ThTc₂ is a metal (Eg = 0 eV).

Ir₅Th is a metallic conductor, and has no bandgap.

ThNiAsN is a metal, with no bandgap.

Pt₅Th is a metal (Eg = 0 eV).

For SeTh, the bandgap is zero.

ThC is a metal, with no bandgap.